Measured properties

| compound | cohesive energy [kcal/mol], experimental |
|---|---|
| C (Fd-3m, diamond, sublimation energy to gaseous atoms) | 170.8 |
| Eu (Im-3m, bcc, heat of sublimation at 25 C, 298 K) | 42.5 |
| SrBr2 | 264.7 |
| Ge (heat of sublimation at the melting point) | 90 |
| NaI | 121 |
| Ti (heat of sublimation to atoms at 25 C, 298 K) | 112.6 |
| C (graphite, sublimation enthalpy at 298 K, 298 K) | 171.7 |
| Nb (heat of sublimation to monatomic gas at 298 K, 298 K) | 175 |
| S (enthalpy of atomisation from standard state, 298 K) | 66 |
| Mo (sublimation to monatomic vapour, 298 K) | 160 |
| Hf (heat of atomization) | 160 |
| TiB2 (derived from the formation enthalpy) | 445 |
| BaF2 | 366.7 |
| Sn (heat of sublimation at 25 C, 298 K) | 72 |
| Pb (heat of sublimation, approximate) | 47 |
| Cs (atomisation enthalpy at 298 K, 298 K) | 18.83 |
| Bi (heat of atomization at 25 C, 298 K) | 47.5 |
| Fe (sublimation to monatomic vapour, 298 K) | 94 |
| Be (sublimation enthalpy at 298 K, 298 K) | 77.9 |
| Au | 90.5 |
| Sr (heat of vaporization to atoms) | 39.2 |
| Cu (sublimation to monatomic vapour, 298 K) | 81 |
| Nb (enthalpy of atomisation at 298 K, 298.15 K) | 175.2 |
| Si (enthalpy of atomisation from the standard state at 298 K, 298 K) | 108 |